Values from experiment

Ga (standard enthalpy of atomization at 298 K, 298 K) | experimental | cohesive energy 277 kJ/mol
Ge (enthalpy of atomization) | experimental | cohesive energy 377 kJ/mol
La (standard enthalpy of atomisation) | experimental | cohesive energy 427 kJ/mol
C (graphite, standard enthalpy of atomization) | experimental | cohesive energy 717 kJ/mol
Cu (ccp, atomization enthalpy at 298.15 K, not 0 K, 298.15 K) | experimental | cohesive energy 338 kJ/mol
Bi (enthalpy of formation of gaseous atoms at 298 K, 298 K) | experimental | cohesive energy 207 kJ/mol
Sb (heat of atomization) | experimental | cohesive energy 262 kJ/mol
Cr (sublimation enthalpy at 298.15 K, 298 K) | experimental | cohesive energy 397 kJ/mol